Reported measurements

formula	superconducting temperature (experimental) [K]
Na0.2Ba5.6Si46 (Pm-3n, powder, Si46 clathrate)	3.5
Mo8P5	5.8